Reported measurements

| composition | refractive index, experimental |
|---|---|
| K0.019Na0.463Ca0.518Al1.518Si2.482O8 (at 589 nm, plagioclase, heat-treated, after heat treatment, least principal value) | 1.6 |